Laboratory data

As measured, Ho3Al5O12 (Ia-3d, garnet) is found to have a density of 6.3 g/cm³.
CaAl2Si4O12(H2O)2 (wairakite) was studied experimentally, and its density equals 2.265 g/cm³.
As measured, P3N3Br6 (293 K) is found to have a density of 3.182 g/cm³.
As measured, Ce (P63/mmc, dhcp (β), 297 K) is found to have a density of 6.689 g/cm³.
As measured, AgI (iodyrite) is found to have a density of 5.68 g/cm³.
As measured, BN (borazon) is found to have a density of 3.48 g/cm³.
KCl (Fm-3m, NaCl structure, X-ray density, 298 K) was studied experimentally, and its density equals 1.989 g/cm³.
VF3 (hexagonal) was studied experimentally, and its density equals 3.363 g/cm³.